For dicerium trisulfide (Ce2S3), Eg = 2.0 eV. Ce7Ni3 is a metal (Eg = 0 eV).